As measured, Fe2O3 (α, haematite, weak ferromagnetism of canted antiferromagnet) is found to have a Curie temperature of 680 °C.
As measured, Ni0.75Co0.25 (approximate literature value) is found to have a Curie temperature of 638 °C.
Ni49.3Mn29.9Ga20.8 was studied experimentally, and its Curie temperature equals 94 °C.
Fe0.717Al0.283 was studied experimentally, and its Curie temperature equals 400 °C.
Mg0.525Mn0.665Fe1.81O4 was studied experimentally, and its Curie temperature equals 333 °C.
As measured, CuFe2O4 (tetragonal spinel) is found to have a Curie temperature of 455 °C.
As measured, Mg0.5Zn0.5Fe2O4 (ceramic, spinel) is found to have a Curie temperature of 120 °C.
Fe3Si was studied experimentally, and its Curie temperature equals 530 °C.
As measured, Mn0.48Zn0.52Fe2O4 (ceramic, spinel) is found to have a Curie temperature of 100 °C.
As measured, Li0.8125Zn0.075Fe1.3125Mn0.02Ti0.7Al0.1O4 (ceramic) is found to have a Curie temperature of 207 °C.
As measured, Ni0.9887Cr0.0113 (polycrystal) is found to have a Curie temperature of 302 °C.
Ni0.444Fe0.311Co0.245 (Perminvar, nominal 45Ni-30Fe-25Co taken as wt%) was studied experimentally, and its Curie temperature equals 715 °C.
Y3Al0.75Fe4.25O12 (garnet) was studied experimentally, and its Curie temperature equals 170 °C.
As measured, Fe0.879Si0.121 (polycrystal, Fe-6.5 wt% Si, rapidly quenched ribbon) is found to have a Curie temperature of 700 °C.
As measured, Fe3C (Pnma, cementite) is found to have a Curie temperature of 215 °C.
PrFe9.8B3.2 (amorphous, melt-spun, mostly amorphous) was studied experimentally, and its Curie temperature equals 280 °C.
As measured, Co is found to have a Curie temperature of 1140 °C.
Ni0.897Ti0.103 was studied experimentally, and its Curie temperature equals 30 °C.
As measured, Fe3C (cementite, approximate) is found to have a Curie temperature of 186 °C.
Na0.5La0.5Fe12O19 (P63/mmc, M-type hexagonal ferrite (magnetoplumbite)) was studied experimentally, and its Curie temperature equals 440 °C.
SrFe12O19 (approximate, sintered ferrite magnets) was studied experimentally, and its Curie temperature equals 450 °C.
Fe40Ni40B20 (amorphous) was studied experimentally, and its Curie temperature equals 396 °C.
As measured, YCo5 is found to have a Curie temperature of 648 °C.
As measured, Fe3C (Pnma, cementite) is found to have a Curie temperature of 186 °C.